{"formula": "ErAlO3 (orthorhombic, metastable phase)", "source": "measured", "unit cell": "a = 5.16 Å, b = 5.33 Å, c = 7.35 Å"}
{"formula": "Zn2SiO4 (willemite)", "source": "measured", "unit cell": "a = 13.94 Å, c = 9.31 Å"}
{"formula": "Tl4PbS3 (β, orthorhombic)", "source": "measured", "unit cell": "a = 8.92 Å, b = 8.79 Å, c = 8.21 Å"}
{"formula": "Co2MnGa (Heusler)", "source": "measured", "unit cell": "a = 5.77 Å"}
{"formula": "WC (P-6m2, Bh)", "source": "measured", "unit cell": "a = 2.91 Å, c = 2.84 Å"}
{"formula": "CeTbPbSi2S8 (trigonal)", "source": "measured", "unit cell": "a = 8.92 Å, c = 26.38 Å"}
{"formula": "CaFe3O5", "source": "measured", "unit cell": "a = 3.02 Å, b = 10.01 Å, c = 12.64 Å"}
{"formula": "Ca2MnO4 (I4/mmm, powder, K2NiF4 type, along c, 298 K)", "source": "measured", "unit cell": "c = 12.06 Å"}
{"formula": "Nb0.5Mo0.5 (Im-3m, bcc)", "source": "measured", "unit cell": "a = 3.21 Å"}
{"formula": "Bi0.01WO3 (powder, orthorhombic, WO3-like, nominal composition)", "source": "measured", "unit cell": "a = 7.37 Å, b = 7.48 Å, c = 3.86 Å"}
{"formula": "Co2MnAl (Heusler)", "source": "measured", "unit cell": "a = 5.75 Å"}
{"formula": "ZnCd(SeCN)4 (tetragonal)", "source": "measured", "unit cell": "a = 11.33 Å, c = 4.63 Å"}
{"formula": "TiN", "source": "measured", "unit cell": "a = 4.24 Å"}
{"formula": "PdMnSb (half-Heusler)", "source": "measured", "unit cell": "a = 6.26 Å"}
{"formula": "TbNi0.37Ga1.63 (P63/mmc, CaIn2 type)", "source": "measured", "unit cell": "a = 4.36 Å, c = 7.24 Å"}
{"formula": "LaNi5 (P6/mmm, CaCu5 type)", "source": "measured", "unit cell": "a = 5.01 Å, c = 3.99 Å"}